Reported measurements

compound & method & unit cell \\
\hline
Nb2N (P63/mmc, β, W2C type, homogeneity range NbN0.40-NbN0.50) & experiment & a = 3.059 Å, c = 4.996 Å \\
LaOs4P12 (Im-3, skutterudite) & experiment & a = 8.093 Å \\
FeS2 (Pa-3, pyrite) & experiment & a = 5.417 Å \\
BeO (high-temperature tetragonal, rutile-related, 2373 K) & experiment & a = 4.75 Å, c = 2.74 Å \\
CoAs2 (arsenopyrite, 298 K) & experiment & b = 5.872 Å \\
SnTe (Fm-3m, cubic) & experiment & a = 6.28 Å \\
FeS (P-62c, troilite) & experiment & a = 5.963 Å, c = 11.754 Å \\
TlBa2CuO5 (P4/mmm, primitive tetragonal 1-Tl(n=1)) & experiment & c = 9.7 Å \\
HgCr2S4 (Fd-3m, spinel) & experiment & a = 10.237 Å \\
Al2O3 (γ, cubic defect spinel) & experiment & a = 7.9 Å \\
Sm2O2SO4 (powder, orthorhombic) & experiment & c = 13.14 Å \\
VC0.74 (Fm-3m, B1 (NaCl), disordered, quenched from 1700 K) & experiment & a = 4.125 Å \\
KAlSi2O6 (I41/a, leucite) & experiment & c = 13.7 Å \\
Ta2O5 (H (α), monoclinic) & experiment & a = 35.966 Å, b = 3.81 Å, c = 3.81 Å \\
Pa (β, fcc, high-temperature phase, stable above 1500 C) & experiment & a = 5.019 Å \\
Li2NH (Fm-3m, cubic) & experiment & a = 5.074 Å \\